compound & method & cohesive energy [kcal/mol] \\
\hline
Al (heat of atomization from standard state, 298 K) & experiment & 75 \\
Al (enthalpy of atomisation at 0 K, 0 K) & experiment & 76.94 \\
TiB2 (derived from the formation enthalpy) & experiment & 445 \\
KH & experiment & 88 \\
Mn (standard enthalpy of atomization at 298 K, 298 K) & experiment & 68.34 \\
Ir (Fm-3m, fcc, atomization enthalpy at 298 K, 298 K) & experiment & 159 \\
Ca (Fm-3m, α, A1, heat of sublimation at 298 K, 298 K) & experiment & 42.6 \\
Zn (sublimation enthalpy at 25 C, 298 K) & experiment & 30.9 \\
ZnCl2 (atomization enthalpy, 298 K) & experiment & 188.6 \\
PbI2 (298 K) & experiment & 140.5 \\
Dy (P63/mmc, hcp, enthalpy of atomization, 298 K) & experiment & 71.2 \\
Li (heat of sublimation) & experiment & 40 \\